Q: What density has been measured for Ba2NaNb5O15?
A: 5.4076 g/cm³.

Q: What density has been measured for TlSn2I5?
A: 6.05 g/cm³.

Q: What density has been measured for Y3Ga5O12 (Ia-3d, garnet)?
A: 5.73 g/cm³.

Q: What density has been measured for Ca(Ca0.5Os0.5)O3 (perovskite, from unit-cell volume)?
A: 5.159 g/cm³.

Task: give the experimental result for NiSO4(H2O)7 (P212121, morenosite).
Answer: density 1.976 g/cm³

Task: give the experimental result for ZnSe (cubic).
Answer: density 5.26 g/cm³

Task: give the experimental result for Li2SeO4(H2O) (monoclinic).
Answer: density 2.565 g/cm³

Task: give the experimental result for SrSO4 (α, rhombic, 293 K).
Answer: density 3.96 g/cm³